Reported measurements

LiCl was studied experimentally, and its heat of fusion equals 4.7 kcal/mol. Al (fcc) was studied experimentally, and its heat of fusion equals 2.6 kcal/mol.